Reported measurements

## Mg4Nb2O9 (ceramic, microwave frequency, sintered at 850 C with 3 wt% LiF)
Experimental results
static permittivity: 13

## NaClO4 (at 1 kHz, 298 K)
Experimental results
static permittivity: 5.8

## Nb2O5 (amorphous, film, anodic oxide capacitor dielectric, 293 K)
Experimental results
static permittivity: 41

## BaTiO3 (constant stress, [111]-poled, engineered domains, domain size 60 um, along [111])
Experimental results
static permittivity: 1960